Values from experiment

Task: give the experimental result for Ba5Sb3 (P63/mcm, Mn5Si3 type).
Answer: density 5.25 g/cm³

Q: What density has been measured for Al1.20ReSi0.8 (I4/mmm, MoSi2 type, X-ray density)?
A: 9.87 g/cm³.

Task: give the experimental result for K2TiF6 (293 K).
Answer: density 2.992 g/cm³

Task: give the experimental result for NaMnCrF6 (P321).
Answer: density 3.52 g/cm³

Q: What density has been measured for V2O5 (orthorhombic)?
A: 3.36 g/cm³.

Task: give the experimental result for FeS2 (marcasite).
Answer: density 4.8 g/cm³

Task: give the experimental result for ZrC (Fm-3m, B1).
Answer: density 6.51 g/cm³

Task: give the experimental result for KBrO3 (trigonal, 290.65 K).
Answer: density 3.27 g/cm³

Q: What density has been measured for KCdCl3 (Pnma, E24)?
A: 3.33 g/cm³.

Task: give the experimental result for RbI.
Answer: density 3.48 g/cm³

Task: give the experimental result for Be3P2 (α).
Answer: density 2.25 g/cm³

Task: give the experimental result for Ni0.521Sn0.479 (P63/mmc, film, NiAs type, electrodeposited, metastable single phase).
Answer: density 8.828 g/cm³